Laboratory data

According to lab measurements, GaAs (2e+16 carriers per cm³, n-type, As-stabilized MBE surface, with Ga) has a Schottky barrier for electrons of 1.06 eV.
According to lab measurements, Si (earlier reports, (111) and (100) substrates, with Ni2Si) has a Schottky barrier for electrons of 0.66 eV.